According to lab measurements, Zr (α (hcp), 300 K) has a thermal conductivity of 23 W/(m K).

According to lab measurements, Ba7.79Ga14.81Si31.40 (clathrate, lattice part, electronic part subtracted by Wiedemann-Franz, approximate, 298 K) has a thermal conductivity of 1.1 W/(m K).

According to lab measurements, Ag (973 K) has a thermal conductivity of 377 W/(m K).

In the laboratory, BeO (473 K) shows a thermal conductivity of 150 W/(m K).

In the laboratory, SiC shows a thermal conductivity of 200 W/(m K).

According to lab measurements, P (white, representative value, 300 K) has a thermal conductivity of 0.24 W/(m K).

According to lab measurements, (ZrO2)0.97(Y2O3)0.03 (ceramic, dense, approximate value, 298 K) has a thermal conductivity of 3 W/(m K).

According to lab measurements, NbC0.759 (ceramic, sintered in vacuo at 2400 C, 300 K) has a thermal conductivity of 9.7 W/(m K).

In the laboratory, Cu (pure, 873 K) shows a thermal conductivity of 353 W/(m K).

In the laboratory, SiO2 (amorphous, 298 K) shows a thermal conductivity of 1.4 W/(m K).

In the laboratory, As (α, 298 K) shows a thermal conductivity of 50 W/(m K).

In the laboratory, Al2O3 (R-3c, corundum, 1000 K) shows a thermal conductivity of 10 W/(m K).

According to lab measurements, ZrO2 (ceramic, refractory zirconia, 1473.2 K) has a thermal conductivity of 2.2 W/(m K).

In the laboratory, AgCl (fcc, 221 K) shows a thermal conductivity of 1.3 W/(m K).

In the laboratory, SiO2 (amorphous, 400 K) shows a thermal conductivity of 1.5 W/(m K).

According to lab measurements, Cd (293 K) has a thermal conductivity of 92 W/(m K).

According to lab measurements, SiO2 (amorphous, fused silica, 150 K) has a thermal conductivity of 1 W/(m K).

According to lab measurements, Zr0.913Y0.087O1.957 (approximate, 8 wt% yttria-stabilized zirconia, 298 K) has a thermal conductivity of 2.5 W/(m K).

According to lab measurements, Au (273 to 373 K) has a thermal conductivity of 310 W/(m K).

In the laboratory, GdVO4 (I41/amd, undoped, approximate literature average, along c) shows a thermal conductivity of 9.5 W/(m K).

According to lab measurements, AlN (ceramic, 99.7% dense, no additives, sintered 5 GPa 1700 C 125 min) has a thermal conductivity of 102 W/(m K).

In the laboratory, Ba8Ga16Sn30 (I-43m, type VIII clathrate, 300 K) shows a thermal conductivity of 0.7 W/(m K).

In the laboratory, Pb0.5In0.5 (approximate, alloy composition given in wt%, 273 K) shows a thermal conductivity of 20 W/(m K).

According to lab measurements, Nb (bcc, 293 K) has a thermal conductivity of 53 W/(m K).

In the laboratory, Zr (573 K) shows a thermal conductivity of 19 W/(m K).

According to lab measurements, Ca2Mg5Si8O22(OH)2 (tremolite, natural, 298 K) has a thermal conductivity of 4.9 W/(m K).

According to lab measurements, Al (fcc, 293 K) has a thermal conductivity of 222 W/(m K).

In the laboratory, Cd (P63/mmc, close-packed hexagonal, 300 K) shows a thermal conductivity of 97 W/(m K).

According to lab measurements, SiC (1500 K) has a thermal conductivity of 30 W/(m K).

In the laboratory, CaO (Fm-3m, rocksalt, 450 K) shows a thermal conductivity of 18 W/(m K).